Experimental results

When CdTe (under 0.23 atm vapour pressure) is measured, the melting point is 1092 °C.